Laboratory data

## WTe2 (orthorhombic, n-type, along c)
Lab-measured results
Seebeck coefficient: -30 μV/K